Laboratory data

composition, source, refractive index
"Ca2Mg5Si8O22F2 (at 589 nm, greatest principal value)", experimental, 1.602
"NaF (at 10000 nm, cubic)", experimental, 1.24